Laboratory data

TmTe (Fm-3m, optical) | measured | band gap 0.3 eV
LaBr3 | measured | band gap 5.3 eV